Reported measurements

By experiment, one obtains for MgO (at 60 Hz, 298 K) a static permittivity of 9.7.
Measurements on Na0.5K0.5NbO3 (ceramic, poled, along poling axis, constant stress) yield a static permittivity of 496.
Measurements on Bi0.7Ba0.3Fe0.7Ti0.3O3 (ceramic, pseudocubic perovskite, 298 K) yield a static permittivity of 150.
By experiment, one obtains for NaCl (cubic) a static permittivity of 5.6.
By experiment, one obtains for ZnTe (eps11, clamped and unclamped equal, 298 K) a static permittivity of 10.1.
By experiment, one obtains for Pb(Mg0.3333Nb0.6667)0.7Ti0.3O3 (poled along plate thickness, (100) plate, along [100]) a static permittivity of 5796.
By experiment, one obtains for Ba2NaNb5O15 (along a) a static permittivity of 238.
Measurements on Pb0.80Ca0.20TiO3 (ceramic, poled, constant stress, along poling axis, 298 K) yield a static permittivity of 135.
Measurements on SiO2 (alpha quartz, at 1 MHz) yield a static permittivity of 4.8.
By experiment, one obtains for SiO2 (quartz, AC cut, along AC-cut normal) a static permittivity of 4.58.
Measurements on Bi6Zn2Nb4O21 (ceramic, monoclinic pyrochlore-type) yield a static permittivity of 80.
Measurements on PbZrO3 (ceramic, 298 K) yield a static permittivity of 80.
Measurements on Al6Si2O13 (ceramic, mullite, insulator ceramic, at 1 MHz, 293 K) yield a static permittivity of 6.5.
By experiment, one obtains for PbZr0.53Ti0.47O3 (ceramic, bulk ceramic) a static permittivity of 750.
Measurements on CaCO3 (eps22 component, at 94 GHz, along b, 298 K) yield a static permittivity of 8.69.
Measurements on Si3N4 (amorphous, film, 1500 A film deposited at 1000 C from SiCl4/NH3) yield a static permittivity of 7.3.
By experiment, one obtains for Sc2O3 (film, 5.5 nm film by atomic layer deposition at 290 C) a static permittivity of 17.
Measurements on Li2SO4(H2O) (monoclinic, component 11, along Cartesian X axis) yield a static permittivity of 5.6.
Measurements on LaPO4 (ceramic, at microwave frequency) yield a static permittivity of 11.1.
By experiment, one obtains for PbTiO3 (amorphous, film, sputtered film, 298 K) a static permittivity of 120.
Measurements on C (Fd-3m, diamond, 0-3 kHz, 300 K) yield a static permittivity of 5.58.
By experiment, one obtains for La5Mg3Ta3O18 (ceramic, at 7.2 GHz) a static permittivity of 22.5.
By experiment, one obtains for LiNbO3 (clamped, congruent Li/Nb=0.972, in the basal plane) a static permittivity of 45.5.
By experiment, one obtains for PbZr0.54Ti0.46O3 (film, sol-gel film) a static permittivity of 950.